Measured properties

composition & method & spin-orbit splitting of the valence band [eV] \\
\hline
ZnS (P63mc, wurtzite) & experiment & 0.092 \\
Xe (solid, 4.2 K) & experiment & 1.3 \\
InSb (cubic, 4.2 K) & experiment & 0.85 \\
ZnO (P63mc, wurtzite, low temperature) & experiment & 0.0087 \\
AgInSe2 (I-42d, chalcopyrite, from observed A, B, C transitions via quasi-cubic model) & experiment & 0.3 \\